Experimental results

Au (along [100], 293 K) was studied experimentally, and its longitudinal speed of sound equals 3.1 km/s.

Si (along [001], 298 K) was studied experimentally, and its longitudinal speed of sound equals 8.4332 km/s.